It takes approximately 0.94 eV to lift an electron across the gap of Al0.2Ga0.8Sb. GaInP2 is characterized by a gap of 1.9 eV. URuGa is a metal ($E_g$ = 0 eV). GaTe is a semiconductor. Its gap is around 1.66 eV. Take the gap of TlGaSnSe4 to be approximately 1.95 eV. For Mn3Ga, the gap is zero.